[lab-measured] Tl2Ba2Ca2Cu3O10 (Bi2223 type): unit cell = a = 3.82 Å
[lab-measured] K2MnF6: unit cell = a = 5.67 Å, c = 9.35 Å
[lab-measured] CaTiO3 (perovskite): unit cell = a = 5.37 Å, b = 5.44 Å, c = 7.64 Å
[lab-measured] (Pb2FeS3)0.58NbS2 (Pb2FeS3 (Q) subcell of misfit layer compound): unit cell = a = 5.76 Å, b = 5.79 Å, c = 14.08 Å
[lab-measured] NiAs2 (marcasite, 298 K): unit cell = c = 3.54 Å
[lab-measured] ZnCr2S4 (Fd-3m, spinel): unit cell = a = 9.92 Å
[lab-measured] KNiF3 (perovskite, distorted perovskite, multiple cell): unit cell = a = 8.02 Å, b = 8.02 Å, c = 8.02 Å
[lab-measured] NaV2O5 (α'): unit cell = a = 11.32 Å, b = 3.61 Å, c = 4.8 Å
[lab-measured] LiMn2O4 (Fd-3m, powder, spinel, main phase of nominal Li1.04Mn2O4 sample): unit cell = a = 8.24 Å
[lab-measured] Pu (δ', tetragonal, 750 K): unit cell = a = 3.34 Å, c = 4.45 Å
[lab-measured] Yb (Im-3m, β, bcc): unit cell = a = 4.44 Å
[lab-measured] Kr (Fm-3m, fcc, solid, below -157.00 C): unit cell = a = 5.81 Å
[lab-measured] U (Im-3m, γ, bcc, 1073 K): unit cell = a = 3.52 Å
[lab-measured] CsI4: unit cell = a = 11.19 Å, b = 9 Å, c = 10.23 Å
[lab-measured] (SnSe)1.05MoSe2 (film, misfit layer compound): unit cell = c = 12.43 Å
[lab-measured] In2Se3 (trigonal, probably γ-In2S3 type, high-temperature modification): unit cell = c = 9.56 Å
[lab-measured] LaBi (Fm-3m, NaCl type): unit cell = a = 6.58 Å
[lab-measured] Cs2NaYbBr6 (Fm-3m, elpasolite (cubic K2NaAlF6 type)): unit cell = a = 11.24 Å
[lab-measured] BaSn2S5 (orthorhombic): unit cell = a = 6.67 Å, b = 10.61 Å, c = 11.39 Å
[lab-measured] NaReF6: unit cell = a = 8.18 Å
[lab-measured] Al71.8Ni12.7Co15.5 (decagonal quasicrystal, type II superstructure, period along tenfold axis, rounded, along c): unit cell = c = 8 Å
[lab-measured] Tl0.8Bi0.2Sr2CuO5 (P4/mmm, ceramic, tetragonal, quenched from 850 C, oxygen content 5±δ): unit cell = a = 3.73 Å, c = 9.04 Å
[lab-measured] Ar (Fm-3m, cubic close packed, 40 K): unit cell = a = 5.34 Å
[lab-measured] Gd1.7Pr1.15Bi0.15Ga0.65Fe4.35O12 (Ia-3d, garnet): unit cell = a = 12.54 Å
[lab-measured] Cu2SrSiS4 (trigonal): unit cell = a = 6.07 Å
[lab-measured] IF7 (S II orthorhombic): unit cell = a = 8.74 Å, b = 8.87 Å, c = 6.14 Å
[lab-measured] Ag6.4Hg0.8SiSe6 (β, cubic): unit cell = a = 10.88 Å
[lab-measured] CdSe (hexagonal): unit cell = a = 4.3 Å
[lab-measured] NbS2 (2s, hexagonal): unit cell = a = 3.31 Å
[lab-measured] TiTe2 (hexagonal): unit cell = a = 3.76 Å
[lab-measured] ZnSb (orthorhombic): unit cell = a = 6.22 Å, b = 7.74 Å, c = 8.12 Å
[lab-measured] Ag2SO4(NH3)4 (H4_17): unit cell = a = 8.45 Å, c = 6.36 Å